Measured properties

formula, source, Curie temperature [K]
"CdCr2S4 (Fd-3m, spinel)", measured, 80
"Fe4(Fe(CN)6)3 (Prussian Blue, hydrated compound)", measured, 5.6
RbNi0.67Mn0.33F3 (approximate), measured, 103
"HoRh4B4 (P42/nmc, CeCo4B4 type)", measured, 6.7
Zr0.94Gd0.06Zn2, measured, 20
FeRh, measured, 675
"Co2TiSi (Fm-3m, L2_1)", measured, 375
Pr2Fe14C (powder), measured, 513
"GdFe4As12 (Im-3, polycrystal, filled skutterudite, ferromagnetic-like transition, possibly ferrimagnetic or canted)", measured, 56
Lu6Fe23, measured, 492
Gd0.508Dy0.492 (apparent), measured, 229
Pd0.93Fe0.07, measured, 200
"Dy (P63/mmc, α, hcp, on cooling, from antiferromagnetic)", measured, 88
"USnCo (P-62m, Fe2P type)", measured, 85
La0.1Y0.9TiO3 (Pnma), measured, 19
Mn2Sb (Cu2Sb type), measured, 550
Fe0.131Pt0.869, measured, 198
CrTe, measured, 340
Rh2CoSn, measured, 444
Fe2.0671Ti0.9329, measured, 318
"Co2VO4 (Fd-3m, spinel)", measured, 158
"Ga0.95Mn0.05As (film, annealed at 190 C for 50 h, tensile strained epilayer on (Ga,In)As)", measured, 80
CeFe10SiC0.5, measured, 390
Fe2RhS4 (spinel), measured, 480